Laboratory data

In the laboratory, K2S2O8 (P-1, triclinic) shows a density of 2.477 g/cm³. In the laboratory, Th2Se5 (P42/nmc, tetragonal, calculated from X-ray cell) shows a density of 8.34 g/cm³. In the laboratory, Ga9S8Br11 (P2/m, monoclinic) shows a density of 3.2 g/cm³. According to lab measurements, Ba (cubic) has a density of 3.62 g/cm³. According to lab measurements, Mg2SiO4 (wadsleyite) has a density of 3.474 g/cm³. In the laboratory, GdAl (rhombic) shows a density of 6.374 g/cm³. In the laboratory, BaTe (cubic, 298 K) shows a density of 5.13 g/cm³. According to lab measurements, Mg7Al18Si3O40 (sapphirine) has a density of 3.505 g/cm³. In the laboratory, LaOCl shows a density of 5.41 g/cm³. According to lab measurements, UO2 has a density of 11.1 g/cm³. According to lab measurements, NiFe2O4 (Fd-3m, inverse spinel) has a density of 5.26 g/cm³. In the laboratory, BiAsO4 (rooseveltite, monazite type) shows a density of 6.86 g/cm³.